Values from experiment

Experiments find that BaO has an elastic constant C12 of 49 GPa.